Reported measurements

Na0.71Ca0.29Al1.29Si2.71O8 (plagioclase) | measured | elastic constant C55 31.4 GPa
Mg0.8Fe0.2SiO3 (orthorhombic pyroxene, 298 K) | measured | elastic constant C55 76.5 GPa
Gd2(MoO4)3 (orthorhombic, point group mm2) | measured | elastic constant C55 25.8 GPa
Na0.47Ca0.53Al1.53Si2.47O8 (plagioclase, natural An53, finely twinned, treated as monoclinic, X=a Y=b Z=c*) | measured | elastic constant C55 33 GPa
Ba2NaNb5O15 | measured | elastic constant C55 66 GPa
BaSO4 (barite, 378 K) | measured | elastic constant C55 25.85 GPa
Mg0.8Fe0.2SiO3 (orthorhombic) | measured | elastic constant C55 75.5 GPa
BaSO4 (barite, 298 K) | measured | elastic constant C55 28.7 GPa
Na0.44Ca0.56Al1.56Si2.44O8 (plagioclase, twinned natural crystal, treated as monoclinic) | measured | elastic constant C55 34.1 GPa
Ga (orthorhombic, adiabatic, 273 K) | measured | elastic constant C55 42 GPa
Be (hexagonal, 300 K) | measured | elastic constant C55 162.5 GPa
KNO3 (293 K) | measured | elastic constant C55 5.4 GPa
Ga (orthorhombic, 298 K) | measured | elastic constant C55 41.8 GPa
Li2SO4(H2O) (monoclinic, 298 K) | measured | elastic constant C55 15.65 GPa
Mg1.84Fe0.16SiO4 (olivine) | measured | elastic constant C55 78.1 GPa
KB5O8(H2O)4 (293 K) | measured | elastic constant C55 4.63 GPa
NH4LiSO4 (285.15 K) | measured | elastic constant C55 9.94 GPa
GdAlO3 (orthorhombic perovskite, orthorhombic axes, Pbnm setting) | measured | elastic constant C55 142 GPa
Na0.91Ca0.09Al1.09Si2.91O8 (plagioclase) | measured | elastic constant C55 30.3 GPa
Al2SiO5 (andalusite) | measured | elastic constant C55 87.8 GPa
MgSiO3 (perovskite) | measured | elastic constant C55 186 GPa
Fe2SiO4 (550 K) | measured | elastic constant C55 45.7 GPa
LiGaO2 (mm2) | measured | elastic constant C55 47.1 GPa
Mn2SiO4 (600 K) | measured | elastic constant C55 52 GPa